Bandgap
- Sm₂Mn₃Sb₄S₁₂: 1.5 eV
- ErMnO₃: 1.6 eV